{"formula": "PuCl3 (298 K)", "source": "measured", "density [g/cm³]": 5.71}
{"formula": "CeO2 (cubic)", "source": "measured", "density [g/cm³]": 7.216}
{"formula": "Cr2AlC (MAX phase, theoretical density from lattice constants)", "source": "measured", "density [g/cm³]": 5.24}
{"formula": "CaNb2O6 (Pbcn, orthorhombic, directly measured, not X-ray)", "source": "measured", "density [g/cm³]": 4.7}
{"formula": "Ca(UO2)2(PO4)2(H2O)10.5 (I4/mmm, autunite, calculated from X-ray cell for 10.5 H2O)", "source": "measured", "density [g/cm³]": 3.14}
{"formula": "C (diamond, 298 K)", "source": "measured", "density [g/cm³]": 3.512}
{"formula": "B (given as specific gravity)", "source": "measured", "density [g/cm³]": 2.45}
{"formula": "Na2S2O6(H2O)2 (Pnma)", "source": "measured", "density [g/cm³]": 2.18}
{"formula": "NH4CdCl3", "source": "measured", "density [g/cm³]": 2.93}
{"formula": "CaHPO4 (P-1, monetite, synthetic)", "source": "measured", "density [g/cm³]": 2.929}
{"formula": "MgCr2O4 (293 K)", "source": "measured", "density [g/cm³]": 4.39}
{"formula": "NH4Ga(SO4)2(H2O)12", "source": "measured", "density [g/cm³]": 1.784}
{"formula": "Ca2SiO4 (β (felite))", "source": "measured", "density [g/cm³]": 3.28}
{"formula": "Al2O3 (R-3c, corundum)", "source": "measured", "density [g/cm³]": 4.03}
{"formula": "UO2 (face-centred cubic, theoretical density from lattice constant)", "source": "measured", "density [g/cm³]": 10.96}
{"formula": "SrI2", "source": "measured", "density [g/cm³]": 4.437}
{"formula": "NaNbO3 (theoretical (X-ray) density)", "source": "measured", "density [g/cm³]": 4.57}
{"formula": "H2TeO3 (288 to 298 K)", "source": "measured", "density [g/cm³]": 3.05}
{"formula": "AlAs (F-43m, zincblende)", "source": "measured", "density [g/cm³]": 3.76}
{"formula": "H2O (P63/mmc, ice Ih, 110 K)", "source": "measured", "density [g/cm³]": 0.93}
{"formula": "Ag2S (acanthite/argentite)", "source": "measured", "density [g/cm³]": 7.248}
{"formula": "Ag3Pb6(Sb8Bi3)S24 (holubite, monoclinic, calculated from X-ray cell)", "source": "measured", "density [g/cm³]": 5.899}
{"formula": "W (rounded value, 298 K)", "source": "measured", "density [g/cm³]": 19.3}
{"formula": "Li2Ti2O5 (cubic)", "source": "measured", "density [g/cm³]": 3.5}
{"formula": "Dy2(SO4)3(H2O)8 (monoclinic)", "source": "measured", "density [g/cm³]": 3.12}
{"formula": "La (β (cubic))", "source": "measured", "density [g/cm³]": 6.17}
{"formula": "Li2ZrO3 (tetragonal)", "source": "measured", "density [g/cm³]": 3.51}
{"formula": "Ce", "source": "measured", "density [g/cm³]": 6.746}
{"formula": "Al2O3", "source": "measured", "density [g/cm³]": 3.977}
{"formula": "CoAsS (P213, cobaltite, NiSbS type, 298 K)", "source": "measured", "density [g/cm³]": 6.275}
{"formula": "Na2Mg(SO4)2(H2O)4 (monoclinic)", "source": "measured", "density [g/cm³]": 2.23}
{"formula": "MgB3O3(OH)5(H2O)5 (kurnakovite)", "source": "measured", "density [g/cm³]": 1.86}